Measured properties

KH2AsO4 (I-42d, tetragonal, 273 K) was studied experimentally, and its piezoelectric coefficient d36 equals 22.4 pC/N.